Measured properties

As measured, H3PO4 is found to have a heat of fusion of 12.97 kJ/mol.
As measured, P (P4 (white)) is found to have a heat of fusion of 0.627 kJ/mol.
HCl (II) was studied experimentally, and its heat of fusion equals 1.99 kJ/mol.
Tm was studied experimentally, and its heat of fusion equals 16.7 kJ/mol.
As measured, CaH2 is found to have a heat of fusion of 22 kJ/mol.
As measured, Ge3Bi2Te6 (incongruent melting) is found to have a heat of fusion of 213 kJ/mol.
As measured, Cs2SO4 (I (high-temperature hexagonal)) is found to have a heat of fusion of 35.69 kJ/mol.
CoO was studied experimentally, and its heat of fusion equals 50 kJ/mol.
LiI was studied experimentally, and its heat of fusion equals 14.6 kJ/mol.
Rb was studied experimentally, and its heat of fusion equals 2.195 kJ/mol.
Pb (fcc) was studied experimentally, and its heat of fusion equals 4.815 kJ/mol.
As measured, Rb2CO3 is found to have a heat of fusion of 29 kJ/mol.
As measured, SrF2 is found to have a heat of fusion of 29.66 kJ/mol.
As measured, Au is found to have a heat of fusion of 12.76 kJ/mol.
Co was studied experimentally, and its heat of fusion equals 15.24 kJ/mol.
CoF2 was studied experimentally, and its heat of fusion equals 58.1 kJ/mol.
As measured, Sb4O6 (orthorhombic) is found to have a heat of fusion of 113 kJ/mol.
As measured, HgBr2 is found to have a heat of fusion of 18 kJ/mol.
As measured, NaAlSi3O8 (albite) is found to have a heat of fusion of 64.5 kJ/mol.
SbBr3 (P212121) was studied experimentally, and its heat of fusion equals 14.7 kJ/mol.
Rb (Im-3m, bcc) was studied experimentally, and its heat of fusion equals 2.18 kJ/mol.
PbSiO3 was studied experimentally, and its heat of fusion equals 26 kJ/mol.
As measured, Al (Fm-3m, fcc) is found to have a heat of fusion of 10.79 kJ/mol.
Ge was studied experimentally, and its heat of fusion equals 36.97 kJ/mol.